Q: What Néel temperature has been measured for GdCu2Si2 (I4/mmm, ThCr2Si2 type)?
A: 12 K.

Q: What Néel temperature has been measured for Cs2MnCl4(H2O)2?
A: 1.8 K.

Q: What Néel temperature has been measured for Ho0.6Dy0.4Ni2B2C?
A: 7.2 K.

Q: What Néel temperature has been measured for LiFeO2 (I41/amd, tetragonal)?
A: 315 K.

Q: What Néel temperature has been measured for NiVO3 (triclinic distorted corundum)?
A: 153 K.

Q: What Néel temperature has been measured for TmCrO3 (lower transition, approximate)?
A: 4 K.

Q: What Néel temperature has been measured for Ho3Ga5O12 (Ia-3d, garnet)?
A: 0.19 K.

Task: give the experimental result for MnO (cubic (fcc)).
Answer: Néel temperature 122 K

Q: What Néel temperature has been measured for YbNiB4 (upper of two transitions)?
A: 5.4 K.

Q: What Néel temperature has been measured for MnCl2(H2O)2?
A: 6.8 K.

Task: give the experimental result for FeCl2 (anhydrous).
Answer: Néel temperature 24 K

Task: give the experimental result for CsVI3 (CsNiCl3 type, interchain ordering).
Answer: Néel temperature 32 K

Q: What Néel temperature has been measured for DyVO4 (zircon type (orthorhombic below Jahn-Teller transition))?
A: 3.1 K.

Task: give the experimental result for CrUO4 (Pbcn).
Answer: Néel temperature 45 K

Q: What Néel temperature has been measured for GdFeO3 (orthorhombic perovskite, ordering of Gd ions only)?
A: 2.5 K.

Task: give the experimental result for NdFe3(BO3)4 (R32).
Answer: Néel temperature 30 K